{"formula": "TaC (microhardness, HV 0.05 load)", "source": "experimental", "Vickers hardness [kgf/mm²]": 1800}
{"formula": "Cu (HV0.1 (0.1 kgf load))", "source": "experimental", "Vickers hardness [kgf/mm²]": 42}